Ni | lab-measured | Young's modulus 215 GPa
Pd (cubic, 298 K) | lab-measured | Young's modulus 128 GPa
Be (S-200 commercial grade, 298 K) | lab-measured | Young's modulus 303 GPa
ZrO2 (ceramic, varies with manufacturing process) | lab-measured | Young's modulus 200 GPa
SiB6 (ceramic, hot pressed, 6% residual porosity) | lab-measured | Young's modulus 282 GPa
SiC (ceramic, armour-grade tile, density 3.154 g/cm3) | lab-measured | Young's modulus 435 GPa
W (bcc, 1273 K) | lab-measured | Young's modulus 365 GPa
Co (polycrystal, cast, 99.9% Co) | lab-measured | Young's modulus 196 GPa
VSi2 | lab-measured | Young's modulus 331 GPa
SiC (ceramic, commercial dense grade, nil apparent porosity, 293 K) | lab-measured | Young's modulus 410 GPa
C (film, diamond-like amorphous carbon, pulsed laser-arc, deposited at 150 C, 25% sp3, partly graphitised) | lab-measured | Young's modulus 160 GPa
Si (average value, silicon substrate) | lab-measured | Young's modulus 143 GPa
Hf (97.0 wt% Hf, 2.8 wt% Zr) | lab-measured | Young's modulus 141 GPa
Si3N4 | lab-measured | Young's modulus 280 GPa
Cu (Fm-3m, fcc, along [111]) | lab-measured | Young's modulus 193 GPa
SiO2 (film, MFI zeolite, pure-silica zeolite, seeded growth, polycrystalline, thicker than 6 um) | lab-measured | Young's modulus 42 GPa
Si3N4 (ceramic, commercial substrate, likely contains sintering aids) | lab-measured | Young's modulus 310 GPa
CrN (film, typical coating value) | lab-measured | Young's modulus 350 GPa
Dy | lab-measured | Young's modulus 64 GPa
SiC (ceramic, reaction sintered, 673 K) | lab-measured | Young's modulus 379 GPa
Al2O3 (ceramic, 99% alumina substrate) | lab-measured | Young's modulus 345 GPa
SiC (ceramic, commercial sintered SiC) | lab-measured | Young's modulus 410 GPa
Fe80P12.5C7.5 (amorphous, metallic glass) | lab-measured | Young's modulus 140 GPa
Lu | lab-measured | Young's modulus 69 GPa